| composition | unit cell, measured |
|---|---|
| ThB4 (P4/mbm, D1e) | a = 7.26 Å, c = 4.11 Å |
| SrRbFe4As4 (P4/mmm, 1144) | a = 3.897 Å, c = 13.417 Å |
| Sr0.2Pb0.8RuO3 (orthorhombic perovskite, quenched from high pressure) | a = 5.555 Å, b = 5.603 Å, c = 7.863 Å |
| Al2O3 (293 K) | a = 4.759 Å |
| MnS2 (Pa-3, pyrite, 531 K) | a = 6.123 Å |
| LuPo (Fm-3m, NaCl type, 298 K) | a = 6.159 Å |
| Sr3Cu2O5 (I4/mmm, oxygen content 5+δ) | a = 3.902 Å, c = 21.085 Å |
| Pb2CoTeO6 (ceramic, cubic) | a = 8 Å |
| NaCaAl(PO4)(OH)F2 (viitaniemiite) | a = 5.457 Å, b = 7.151 Å, c = 6.836 Å |
| Ti3SiC2 (P63/mmc) | a = 3.067 Å |
| Pd2Al0.5P0.5 (hexagonal) | a = 6.626 Å, c = 3.355 Å |
| Ag2.66Hg2Sn1.34Se6 (orthorhombic) | a = 12.795 Å, b = 4.263 Å, c = 5.821 Å |
| Tl2BaO4 (orthorhombic) | a = 10.46 Å, b = 11.93 Å, c = 3.476 Å |
| Al2O3 (sapphire) | a = 4.758 Å, c = 12.991 Å |
| Li3TiF6 (α, cryolite-related orthorhombic) | a = 9.62 Å, b = 8.55 Å, c = 5.09 Å |
| Ti3Se4 (Cr3Se4 type) | b = 3.57 Å |
| MoO2 (tugarinovite) | a = 5.59 Å, b = 4.82 Å, c = 5.51 Å |
| CuK2P2O7 | a = 8.054 Å, c = 10.97 Å |
| Si3N4 (α) | a = 7.74 Å |
| Sc2S3 (oF80) | a = 10.41 Å, b = 7.39 Å, c = 22.05 Å |
| Ca2SiO4 (P63/mmc, α, stabilised with Ba) | a = 5.579 Å, c = 7.15 Å |
| ThOCl2 (powder, PaOCl2 type, orthorhombic) | a = 15.494 Å, b = 18.095 Å, c = 4.078 Å |
| SrBi2Ta1.8W0.2O9 (ceramic, sintered at 1150 C) | a = 5.482 Å, b = 5.469 Å, c = 25.035 Å |
| CdAl4O7 | a = 12.68 Å, b = 8.86 Å, c = 5.4 Å |
| FePb3Sn4Sb2S14 (cylindrite, pseudo-hexagonal slab of incommensurate triclinic layer structure) | a = 11.71 Å, b = 3.67 Å, c = 6.32 Å |
| SrB6O10(H2O)2 (p-veatchite) | b = 20.7 Å |
| Hg3O2CrO4 (P3121) | a = 7.132 Å, c = 10.019 Å |
| AlAs (cF8) | a = 5.63 Å |
| Bi4TeS2 (R-3m, joséite) | a = 4.24 Å, c = 39.69 Å |
| Y0.4Al2Si10O0.8N15.2 (α-sialon (α-Si3N4 type), trigonal) | a = 7.81 Å, c = 5.71 Å |
| FeSb3 (Im-3, film, skutterudite, 30 nm MBE film, annealed, metastable phase) | a = 9.154 Å |
| WO3 (P4/nmm, powder, tetragonal, 1043 K) | a = 5.25 Å, c = 3.915 Å |